Experimental results

Researchers measured KAl3Si3O10(OH)2 (at 590 nm, muscovite, middle principal value) and found that its refractive index is 1.596. When CaF2 (at 4300 nm) is measured, the refractive index is 1.4062. When BaMg(CO3)2 (R32, powder, at 589 nm, norsethite, first of two ordinary indices reported, in the basal plane) is measured, the refractive index is 1.693. When AgGaS2 (I-42d, at 10600 nm, chalcopyrite, in the basal plane) is measured, the refractive index is 2.347. Researchers measured (In0.53Ga0.47As)0.57(In0.52Al0.48As)0.43 (film, at 1300 nm, lattice-matched to InP) and found that its refractive index is 3.47. Researchers measured Be3Al2Si6O18 (at 589 nm, beryl, flux-grown synthetic emerald, Cr-doped, along c) and found that its refractive index is 1.561. When Ca1.7Mg0.3SiO4 (at 589 nm, least principal value) is measured, the refractive index is 1.711. Researchers measured Ba0.7Sr0.3TiO3 (film, at 780 nm, on MgO-buffered Si) and found that its refractive index is 2.142. Researchers measured AgCl (extrapolated to infinite wavelength) and found that its refractive index is 2.004. When (N2H5)2SnF6 (at 589 nm, least principal value) is measured, the refractive index is 1.442. When Al2O3 (at 253.6 nm, in the basal plane, 297 K) is measured, the refractive index is 1.844. When Na2CO3(H2O)10 (at 589 nm) is measured, the refractive index is 1.405.